$E_g$(TlInTe₂) = 0.86 eV. Take the band gap of Ce₂Te₃ to be 1.2 eV.